Values from experiment

Q: What second-harmonic coefficient has been measured for KNbO3 (orthorhombic, d31)?
A: -12 pm/V.

Task: give the experimental result for LiNbO3 (at 1064 nm, d22, congruent (Li/Nb = 0.946)).
Answer: second-harmonic coefficient 2.1 pm/V

Task: give the experimental result for BaZnF4 (at 1060 nm, d31).
Answer: second-harmonic coefficient 0.008 pm/V

Task: give the experimental result for LiNbO3 (d31, congruent).
Answer: second-harmonic coefficient -4.3 pm/V